The band gap in KGd(WO4)2 amounts to 4.3 eV. Li2WO4 possesses a band gap of 4.1 eV.